{"formula": "Ga0.65In0.35P (donor, two-donor two-band analysis, from lowest conduction band, for S)", "source": "lab-measured", "defect level below the conduction band [meV]": 170}